In the laboratory, ZnS (F-43m, zincblende, at about 100 MHz) shows a static permittivity of 7.85.
According to lab measurements, Al2O3 (R-3c, sapphire, microwave, about 10 GHz, in the basal plane) has a static permittivity of 9.4.
In the laboratory, BaTiO3 (clamped, 250 MHz, along c, 298 K) shows a static permittivity of 80.
In the laboratory, CaCO3 (aragonite, at 75 cm wavelength, along c) shows a static permittivity of 7.13.
In the laboratory, Si (face-centered cubic, 500 Hz to 30 MHz) shows a static permittivity of 11.7.
According to lab measurements, ZnO has a static permittivity of 8.2.
In the laboratory, Ba2NaNb5O15 (constant stress (free), at 1 kHz, along c) shows a static permittivity of 41.8.
According to lab measurements, BaTiO3 (ceramic, approximate, low frequency) has a static permittivity of 1500.